Laboratory data

In the laboratory, Al (polycrystal, commercial purity foil) shows a transverse speed of sound of 3.13 km/s. According to lab measurements, SiO2 (quartz, mean value for mineral) has a transverse speed of sound of 4.11 km/s. According to lab measurements, Cu0.71Zn0.29 (298 K) has a transverse speed of sound of 2.11 km/s. In the laboratory, Zr shows a transverse speed of sound of 2.261 km/s.